Laboratory data

Researchers measured DyCl3 and found that its formation enthalpy is -983.2 kJ/mol.

When U3O8 (298 K) is measured, the formation enthalpy is -3536 kJ/mol.

When BaCO3 (witherite, 298 K) is measured, the formation enthalpy is -1219 kJ/mol.

When Ag2C2(AgNO3) (298 K) is measured, the formation enthalpy is 270 kJ/mol.

Researchers measured SrO (cubic, 298 K) and found that its formation enthalpy is -592 kJ/mol.

Researchers measured Fe(OH)2 (precipitate, 298 K) and found that its formation enthalpy is -569 kJ/mol.

When ThC (cubic, 298 K) is measured, the formation enthalpy is -125.5 kJ/mol.

When ErI3 (298 K) is measured, the formation enthalpy is -613 kJ/mol.

When K2Si4O9 (triclinic, 298 K) is measured, the formation enthalpy is -4315.8 kJ/mol.

When Ce3S4 (298 K) is measured, the formation enthalpy is -1653.5 kJ/mol.

Researchers measured MoO2 (distorted rutile) and found that its formation enthalpy is -588 kJ/mol.

Researchers measured VO (298 K) and found that its formation enthalpy is -430.95 kJ/mol.

When Ga2O (298 K) is measured, the formation enthalpy is -350 kJ/mol.

Researchers measured NiAl3 (orthorhombic, 298 K) and found that its formation enthalpy is -150.6 kJ/mol.

When FeCO3 (R-3c, siderite, 298 K) is measured, the formation enthalpy is -747.4 kJ/mol.

Researchers measured CaSeO3(H2O) (298 K) and found that its formation enthalpy is -1324.8 kJ/mol.

When (Hg(CN)2)2MgI2(H2O)8 (298 K) is measured, the formation enthalpy is -2401.3 kJ/mol.

Researchers measured SiO2 (crII, crystalline, low-temperature phase, 298.15 K) and found that its formation enthalpy is -910.7 kJ/mol.

Researchers measured La2S3 (298 K) and found that its formation enthalpy is -1230 kJ/mol.

Researchers measured MoCl4 and found that its formation enthalpy is -479.5 kJ/mol.

When CrS (α, 298 K) is measured, the formation enthalpy is -155.65 kJ/mol.

Researchers measured BeCl2(NH3)12 (298.15 K) and found that its formation enthalpy is -1715 kJ/mol.

When BaS (298 K) is measured, the formation enthalpy is -443.8 kJ/mol.

When CoO (298 K) is measured, the formation enthalpy is -237.7 kJ/mol.

Researchers measured Th3N4 (298 K) and found that its formation enthalpy is -1300 kJ/mol.

When AgCl (cerargyrite, 298 K) is measured, the formation enthalpy is -127.07 kJ/mol.

Researchers measured Sm2O3 (monoclinic, 298 K) and found that its formation enthalpy is -1823.6 kJ/mol.

When NH4NO3 (I, 291 K) is measured, the formation enthalpy is -358 kJ/mol.

When Fe3Se4 (γ, mean of two investigations, 298.15 K) is measured, the formation enthalpy is -235 kJ/mol.

When CrO3 (orthorhombic, 298 K) is measured, the formation enthalpy is -589.5 kJ/mol.

When NiWO4 (298 K) is measured, the formation enthalpy is -1128 kJ/mol.

Researchers measured Cr7C3 (hexagonal, 298 K) and found that its formation enthalpy is -160.7 kJ/mol.